Laboratory data

- Si (enthalpy of atomisation at 298 K, 298 K): cohesive energy (experimental) 108.4 kcal/mol
- U: cohesive energy (experimental) 125 kcal/mol
- BN: cohesive energy (experimental) 309 kcal/mol
- Ho (enthalpy of formation of gaseous atoms at 298 K, 298 K): cohesive energy (experimental) 71.9 kcal/mol
- Bi (heat of formation of gaseous atoms): cohesive energy (experimental) 50 kcal/mol
- CaO (experimental atomization energy per formula unit): cohesive energy (experimental) 253.9 kcal/mol
- Xe (solid, bulk sublimation latent heat): cohesive energy (experimental) 3.76 kcal/mol
- Nd (heat of formation of gaseous atoms): cohesive energy (experimental) 77 kcal/mol
- Ru (heat of sublimation, 298 K): cohesive energy (experimental) 160 kcal/mol
- Pd (standard enthalpy of formation of the gas, not 0 K): cohesive energy (experimental) 93 kcal/mol
- Te: cohesive energy (experimental) 47 kcal/mol
- Nb (heat of atomization): cohesive energy (experimental) 184.5 kcal/mol
- Ir (298 K): cohesive energy (experimental) 160.3 kcal/mol
- In (heat of sublimation to monatomic gas at 298 K, 298 K): cohesive energy (experimental) 58.1 kcal/mol
- BaSe (298 K): cohesive energy (experimental) 191 kcal/mol
- Ca (heat of formation of gaseous atoms): cohesive energy (experimental) 42 kcal/mol
- Mo (heat of sublimation, 298 K): cohesive energy (experimental) 160 kcal/mol
- BN (atomization enthalpy at 298.15 K, 298.15 K): cohesive energy (experimental) 308.48 kcal/mol
- Eu (Im-3m, bcc, heat of sublimation at 25 C, 298 K): cohesive energy (experimental) 43.11 kcal/mol
- U (sublimation enthalpy at 298 K, 298 K): cohesive energy (experimental) 128.5 kcal/mol
- Y (P63/mmc, hcp, heat of sublimation at 25 C, 298 K): cohesive energy (experimental) 101.29 kcal/mol
- PbF2 (experimental atomization energy per formula unit): cohesive energy (experimental) 244.2 kcal/mol
- Os (298 K): cohesive energy (experimental) 187 kcal/mol
- B: cohesive energy (experimental) 131 kcal/mol